Values from experiment

- Cu3N (Pm-3m, anti-ReO3): density (measured) 6.1 g/cm³
- Mg2SiO4 (Fd-3m, ringwoodite): density (measured) 3.562 g/cm³